Measured properties

## Se (hexagonal, from specific heat between θ/2 and θ, calorimetric)
Lab-measured results
Debye temperature: 250 K

## TiC0.43
Lab-measured results
Debye temperature: 840 K

## Pd (elastic)
Lab-measured results
Debye temperature: 264 K

## Ca (average value)
Lab-measured results
Debye temperature: 230 K

## Tl (hcp)
Lab-measured results
Debye temperature: 96 K

## Rh (resistivity)
Lab-measured results
Debye temperature: 370 K

## TaB2
Lab-measured results
Debye temperature: 545 K

## SmS (Fm-3m, NaCl type, calorimetric)
Lab-measured results
Debye temperature: 269 K

## Cu (Debye fit to heat capacity where Cv is about half the Dulong-Petit value, calorimetric)
Lab-measured results
Debye temperature: 315 K

## Tb (from specific heat at T near half the Debye temperature, calorimetric)
Lab-measured results
Debye temperature: 175 K

## La0.1Co4Sb12 (skutterudite, nominal composition, measured void occupancy 4.9%, diffraction)
Lab-measured results
Debye temperature: 268 K

## Cu (Debye curve fitted at T near the Debye temperature, calorimetric)
Lab-measured results
Debye temperature: 315 K

## Re (low temperature limit)
Lab-measured results
Debye temperature: 430 K

## W (zero-temperature value, extrapolated from 4 K, elastic)
Lab-measured results
Debye temperature: 384.39 K

## SiO2 (amorphous, from room-temperature elastic data, elastic, 298 K)
Lab-measured results
Debye temperature: 491 K

## Hg2.82AsF6 (calorimetric)
Lab-measured results
Debye temperature: 78 K

## Ir (from liquid-helium-range heat capacity, calorimetric)
Lab-measured results
Debye temperature: 420 K

## Hg (solid, fit at T near theta/2, calorimetric)
Lab-measured results
Debye temperature: 100 K

## Ir (calorimetric)
Lab-measured results
Debye temperature: 283 K

## B (fit where heat capacity is half the Dulong-Petit value, calorimetric)
Lab-measured results
Debye temperature: 1250 K

## GaAs (300 K)
Lab-measured results
Debye temperature: 370 K

## Ta2AlC (211 MAX phase, calorimetric)
Lab-measured results
Debye temperature: 326 K

## Ba6Ge25
Lab-measured results
Debye temperature: 255 K

## W (from heat capacity near T = half theta, calorimetric)
Lab-measured results
Debye temperature: 315 K